Values from experiment

## Co (P63/mmc, hcp, average of several determinations, 298 K)
Experimental results
unit cell: a = 2.507 Å, c = 4.07 Å

## K2Te (Fm-3m, antifluorite)
Experimental results
unit cell: a = 8.152 Å